Values from experiment

Experiment gives Au (conductivity, 273 K) a resistivity of 2.04 μΩ cm.
Experiments find that Cu (conductivity, 298 K) has a resistivity of 1.72 μΩ cm.
Experiments find that Er (1273 K) has a resistivity of 205 μΩ cm.
Experiment gives Fe (298 K) a resistivity of 10.6 μΩ cm.
Experiments find that V3Ge2 (298 K) has a resistivity of 195 μΩ cm.
Experiments find that Mg0.955Al0.045 (alloy, composition converted from wt%, 300 K) has a resistivity of 13.5 μΩ cm.
Experiments find that Ta (773 K) has a resistivity of 37 μΩ cm.
Experiment gives NiTi (β, given as electrical conductivity, rounded) a resistivity of 100 μΩ cm.
Experiment gives TaB2 (hexagonal) a resistivity of 14 μΩ cm.
Experiments find that LuIn3 (Pm-3m, AuCu3 type, 300 K) has a resistivity of 13.6 μΩ cm.
Experiments find that WSi2 (I4/mmm, C11b) has a resistivity of 33.4 μΩ cm.
Experiments find that UGaNi (300 K) has a resistivity of 325 μΩ cm.
Experiment gives Au (ideally pure element, intrinsic part, 150 K) a resistivity of 1.04 μΩ cm.
Experiments find that Be (P63/mmc, hcp (A3)) has a resistivity of 3.2 μΩ cm.
Experiments find that Al (700 K) has a resistivity of 7.3 μΩ cm.
Experiments find that LaNiO3 (approximate, 300 K) has a resistivity of 300 μΩ cm.
Experiments find that ScI2.17 (298 K) has a resistivity of 1500 μΩ cm.
Experiment gives Po (293 K) a resistivity of 46 μΩ cm.
Experiments find that K0.3MoO3 (conductivity, along b, 298 K) has a resistivity of 3300 μΩ cm.
Experiment gives Al (fcc, 500 K) a resistivity of 4.99 μΩ cm.
Experiments find that Au0.99Al0.01 (solid solution) has a resistivity of 4.03 μΩ cm.
Experiment gives Au (973.2 K) a resistivity of 8.59 μΩ cm.
Experiments find that Ni0.78Fe0.22 (Fm-3m, polycrystal, fcc) has a resistivity of 17.8 μΩ cm.
Experiments find that Cu0.9254Au0.0746 (350 K) has a resistivity of 5.65 μΩ cm.